(Ni0.857Co0.143)3(Al0.767Ti0.129Nb0.088Hf0.016) (powder, γ′, extracted from superalloy, simplified composition) was studied experimentally, and its unit cell equals a = 3.592 Å.
In (film, tetragonal) was studied experimentally, and its unit cell equals a = 4.615 Å, c = 4.91 Å.
As measured, Th2S3 (Sb2S3 type) is found to have a unit cell of a = 10.97 Å, b = 10.83 Å, c = 3.95 Å.
As measured, Be2BO3(OH) (hambergite) is found to have a unit cell of a = 9.73 Å, b = 12.18 Å, c = 4.42 Å.
As measured, La0.85Ba0.15Fe0.15Mn0.85O3 (R-3c, powder, rhombohedral perovskite) is found to have a unit cell of a = 5.556 Å, c = 13.469 Å.
ZrGa3 (I4/mmm, tetragonal) was studied experimentally, and its unit cell equals a = 3.965 Å, c = 17.461 Å.
As measured, Cu2HgSnS4 (tetragonal) is found to have a unit cell of a = 5.575 Å.
As measured, Se (hexagonal) is found to have a unit cell of a = 4.366 Å, c = 4.954 Å.
As measured, Ge (γ, tP12, metastable, recovered from above 12 GPa, 298 K) is found to have a unit cell of a = 5.93 Å, c = 6.98 Å.
COS (F0_2, below 135 K) was studied experimentally, and its unit cell equals a = 6.21 Å, c = 5.87 Å.
As measured, NaTi2(PO4)3 (R-3c, rhombohedral) is found to have a unit cell of a = 8.49 Å, c = 21.78 Å.
As measured, MoSi2 (C20) is found to have a unit cell of a = 3.21 Å, c = 7.88 Å.
As measured, RbCuZnS2 (tetragonal, along c) is found to have a unit cell of c = 13.595 Å.
As measured, NaAlGe3O8 (I4/m, powder, hollandite) is found to have a unit cell of a = 9.648 Å, c = 2.856 Å.
As measured, Na2Ti2Si2O9 (lorenzenite) is found to have a unit cell of a = 8.66 Å, b = 14.42 Å.
As measured, Ag2S (α, cubic) is found to have a unit cell of a = 4.88 Å.
As measured, NH4BaGa(OH)6Mo6O18(H2O)4 (powder, orthorhombic) is found to have a unit cell of a = 17.44 Å, b = 14.94 Å, c = 10.83 Å.
LiFePO4 (olivine) was studied experimentally, and its unit cell equals a = 4.692 Å, b = 10.332 Å, c = 6.011 Å.
WO3 (orthorhombic, high-temperature phase, stable 330-740 C) was studied experimentally, and its unit cell equals a = 7.34 Å, b = 7.546 Å, c = 7.728 Å.
As measured, MgAgAs (C1 type (fluorite-like)) is found to have a unit cell of a = 6.24 Å.
As measured, Fe0.952Mn0.048Sb2 (powder, marcasite, 298 K) is found to have a unit cell of a = 5.836 Å, b = 6.548 Å, c = 3.206 Å.
Ag5Ga2 (ξ', solid solution based on Ag5Ga2) was studied experimentally, and its unit cell equals a = 7.8 Å, c = 2.88 Å.
As measured, Zr (α) is found to have a unit cell of a = 3.23 Å, c = 5.14 Å.
CaSO4(H2O)0.5 (powder, bassanite, deuterated, 298 K) was studied experimentally, and its unit cell equals c = 12.671 Å.
CaCO3 (orthorhombic) was studied experimentally, and its unit cell equals a = 7.968 Å, c = 4.958 Å.
As measured, Na5InO4 (β) is found to have a unit cell of a = 7.61 Å, b = 7.387 Å, c = 5.478 Å.
NiP2 (NiP2 type, monoclinic) was studied experimentally, and its unit cell equals a = 6.365 Å.
GaS (hexagonal) was studied experimentally, and its unit cell equals a = 3.587 Å, c = 15.492 Å.
As measured, Cu2MnGeSe4 (orthorhombic) is found to have a unit cell of b = 6.857 Å.
As measured, Co(NH3)4(H2O)2TlCl6 (Pa-3) is found to have a unit cell of a = 11.3 Å.
As measured, V4Co2N (Fd-3m, eta (filled Ti2Ni type)) is found to have a unit cell of a = 10.85 Å.
CuMgTiO4 (Fd-3m, spinel) was studied experimentally, and its unit cell equals a = 8.45 Å.